{"formula": "Si3N4 (ceramic, hot-pressed, 1 kg load)", "source": "measured", "Vickers hardness [kgf/mm²]": 1650}
{"formula": "Rh (film, electroplated)", "source": "measured", "Vickers hardness [kgf/mm²]": 800}
{"formula": "Fe0.736Si0.164Al0.100 (Sendust, 9.5 wt% Si, 5.6 wt% Al, typical value)", "source": "measured", "Vickers hardness [kgf/mm²]": 480}
{"formula": "Fe3C (approximate value)", "source": "measured", "Vickers hardness [kgf/mm²]": 860}
{"formula": "Cu (fcc, annealed)", "source": "measured", "Vickers hardness [kgf/mm²]": 45}
{"formula": "Ag (polycrystal, 99.97% purity, 293 K)", "source": "measured", "Vickers hardness [kgf/mm²]": 26}
{"formula": "NbC (microhardness, 50 g load)", "source": "measured", "Vickers hardness [kgf/mm²]": 2400}
{"formula": "MgB2 (P6/mmm, AlB2 type, approximate)", "source": "measured", "Vickers hardness [kgf/mm²]": 1500}
{"formula": "Cu0.77Ni0.23 (polycrystal, cube-textured tape annealed at 1000 C, HV0.2)", "source": "measured", "Vickers hardness [kgf/mm²]": 56.4}
{"formula": "Ni3Fe (Fm-3m, awaruite, 100 g load, natural mineral)", "source": "measured", "Vickers hardness [kgf/mm²]": 346}
{"formula": "Al2Ca (523 K)", "source": "measured", "Vickers hardness [kgf/mm²]": 310}
{"formula": "Al2O3 (corundum, grinding-media material)", "source": "measured", "Vickers hardness [kgf/mm²]": 1750}
{"formula": "Cr7C3 (approximate, bulk or coating)", "source": "measured", "Vickers hardness [kgf/mm²]": 1600}
{"formula": "Ti0.603N0.397 (film, 5.0 um coating annealed at 700 C, compressive stress 0.27 GPa)", "source": "measured", "Vickers hardness [kgf/mm²]": 2100}
{"formula": "C (Fd-3m, diamond)", "source": "measured", "Vickers hardness [kgf/mm²]": 7000}
{"formula": "Fe2O3 (hematite, natural mineral, mean of reported values)", "source": "measured", "Vickers hardness [kgf/mm²]": 948}
{"formula": "B4C (HV1, 298 K)", "source": "measured", "Vickers hardness [kgf/mm²]": 2600}
{"formula": "Zr0.92Er0.08O1.96 (polycrystal, tetragonal, arc-melted, 50 g load, nominal composition)", "source": "measured", "Vickers hardness [kgf/mm²]": 1650}
{"formula": "CaF2 ((111) face)", "source": "measured", "Vickers hardness [kgf/mm²]": 185}
{"formula": "Pt0.747Ir0.253 (annealed)", "source": "measured", "Vickers hardness [kgf/mm²]": 240}
{"formula": "Mo0.924Pt0.076 (77 K)", "source": "measured", "Vickers hardness [kgf/mm²]": 976}
{"formula": "Ti0.8Nb0.2 (annealed and quenched, read from smoothed curve through data)", "source": "measured", "Vickers hardness [kgf/mm²]": 150}
{"formula": "Ag (polycrystal, very pure, annealed in air at 650 C)", "source": "measured", "Vickers hardness [kgf/mm²]": 27}
{"formula": "Mo0.898Re0.102 (300 K)", "source": "measured", "Vickers hardness [kgf/mm²]": 202}
{"formula": "AgAuTe4 (sylvanite, natural mineral, mean of reported values)", "source": "measured", "Vickers hardness [kgf/mm²]": 144}
{"formula": "Mo (annealed, 298 K)", "source": "measured", "Vickers hardness [kgf/mm²]": 160}
{"formula": "Pb4FeSb6S14 (jamesonite, natural mineral, mean, prismatic sections)", "source": "measured", "Vickers hardness [kgf/mm²]": 113}
{"formula": "NiTeSe (kitkaite, load subscript 2, presumably 2 gf)", "source": "measured", "Vickers hardness [kgf/mm²]": 110}
{"formula": "RuS2 (Pa-3, laurite (pyrite type), 25 g load, natural mineral)", "source": "measured", "Vickers hardness [kgf/mm²]": 2870}
{"formula": "Al88Y2Ni10 (amorphous)", "source": "measured", "Vickers hardness [kgf/mm²]": 340}
{"formula": "PuNi5 (P6/mmm, CaZn5 type)", "source": "measured", "Vickers hardness [kgf/mm²]": 525}
{"formula": "La (as cast)", "source": "measured", "Vickers hardness [kgf/mm²]": 51}